Measured properties

- S (S8 molecular solid, 298 K): density (measured) 2.07 g/cm³
- NaN3 (298 K): density (measured) 1.8475 g/cm³
- Ag (approximate, rounded value): density (measured) 10.5 g/cm³
- CaS2O3(H2O)6: density (measured) 1.872 g/cm³
- U2V2O11 (monoclinic): density (measured) 5.54 g/cm³
- WC (directly measured density): density (measured) 15.7 g/cm³
- Na1.39Mn2.22Ti0.39F7 (Fm-3m, fluorite, directly measured density): density (measured) 3.54 g/cm³
- Al6Si2O13 (ceramic, mullite, approximate value): density (measured) 3.05 g/cm³
- Cu (high purity): density (measured) 8.93 g/cm³
- FeSO4(H2O)7: density (measured) 1.88 g/cm³
- Tc (at STP): density (measured) 11.5 g/cm³
- MnO(OH) (manganite, specific gravity): density (measured) 4.27 g/cm³
- Cd(IO3)2 (298 K): density (measured) 6.48 g/cm³
- FeAsS (arsenopyrite, specific gravity): density (measured) 6 g/cm³
- MgSiO3 (perovskite): density (measured) 4.096 g/cm³
- PtSn (niggliite, nickeline group): density (measured) 13.18 g/cm³